Measured properties

When Si (with SiO2, SiO2's edge is higher) is measured, the size of the conduction band offset is 3.2 eV.
When Al2O3 (ALD Al2O3, with GaN, Al2O3's edge is higher) is measured, the size of the conduction band offset is 2 eV.
When InAs (with GaSb) is measured, the size of the conduction band offset is 0.88 eV.
Researchers measured In0.53Ga0.47As ((100) face, average value, with InP) and found that its size of the conduction band offset is 0.26 eV.